Experimental results

compound	hardness (measured) [GPa]
Cr23C6 (face-centred cubic, 298 K)	9.8